Measured properties

Nb0.6Ru0.4 | measured | Debye temperature 410 K